The forbidden gap is 4.91 eV for calcium aluminum silicon nitride and 3.0 eV for SiC (α).